Reported measurements

Q: What bond length has been measured for BaCrO3 (P63/mmc, 4H, average, for Ba-O)?
A: 2.87 Å.